Reported measurements

Q: What density has been measured for Co (listed as specific gravity)?
A: 8.9 g/cm³.

Task: give the experimental result for NaAlZr(PO4)2(OH)2(H2O) (wycheproofite, triclinic).
Answer: density 2.83 g/cm³

Q: What density has been measured for FeTa2O6 (P42/mnm, tapiolite (trirutile), calculated from X-ray cell)?
A: 8.17 g/cm³.

Task: give the experimental result for CoSi (300 K).
Answer: density 6.56 g/cm³

Q: What density has been measured for FeS (α, hexagonal, 298 K)?
A: 4.74 g/cm³.

Task: give the experimental result for Fe (initial density of shock-wave samples).
Answer: density 7.853 g/cm³

Q: What density has been measured for Np2S3?
A: 8.9 g/cm³.

Q: What density has been measured for SnF4 (292 K)?
A: 4.78 g/cm³.

Q: What density has been measured for FeTe2 (Pnnm, frohbergite, calculated from X-ray cell)?
A: 8.067 g/cm³.

Q: What density has been measured for Rb2U2O5Cl4(H2O)2 (P21/c)?
A: 4.27 g/cm³.

Task: give the experimental result for NiZr2 (tetragonal, 293 K).
Answer: density 7.234 g/cm³

Task: give the experimental result for HgS (metacinnabarite, specific gravity of natural mineral).
Answer: density 7.7 g/cm³

Task: give the experimental result for Be3Al2(SiO3)6 (P6/mcc, beryl, 298 K).
Answer: density 2.703 g/cm³

Q: What density has been measured for CrSBr (Pmmn, X-ray density, 100 K)?
A: 4.148 g/cm³.

Q: What density has been measured for Cr2Nb?
A: 7.76 g/cm³.

Task: give the experimental result for Pb3CuBi7Se4S10 (P21/m, nordströmite).
Answer: density 7.12 g/cm³

Q: What density has been measured for MgCr2O4 (Fd-3m, spinel, calculated X-ray density)?
A: 4.43 g/cm³.

Task: give the experimental result for SrCl2(H2O)6 (trigonal).
Answer: density 1.96 g/cm³

Task: give the experimental result for Al2Te3 (hexagonal, 298 K).
Answer: density 4.5 g/cm³

Task: give the experimental result for MgHPO4(H2O)3 (newberyite, natural crystal).
Answer: density 2.1 g/cm³

Task: give the experimental result for CsIBr2 (orthorhombic).
Answer: density 4.25 g/cm³

Task: give the experimental result for Cr5Si3 (I4/mcm).
Answer: density 5.9 g/cm³

Q: What density has been measured for RbCl (Fm-3m, rock-salt)?
A: 2.803 g/cm³.

Task: give the experimental result for Na6W7O24(H2O)16 (287 K).
Answer: density 3.987 g/cm³

Q: What density has been measured for CaCO3 (Pnma, aragonite, 298 K)?
A: 2.93 g/cm³.

Task: give the experimental result for Gd2(SO3)3(H2O)3 (triclinic).
Answer: density 3.82 g/cm³

Q: What density has been measured for Ta0.3996Mo0.6004?
A: 12.91 g/cm³.

Q: What density has been measured for Fe2(SO4)3(H2O)7 (P21/c, kornelite)?
A: 2.3 g/cm³.

Q: What density has been measured for BaH2 (distorted PbCl2 type)?
A: 4.15 g/cm³.

Q: What density has been measured for Co(NO3)2(H2O)6 (given as specific gravity)?
A: 1.883 g/cm³.

Q: What density has been measured for Ce2(SO4)3(H2O)8 (Cmce)?
A: 2.87 g/cm³.

Task: give the experimental result for CsEu(NH2)3 (C2/c, distorted perovskite).
Answer: density 3.68 g/cm³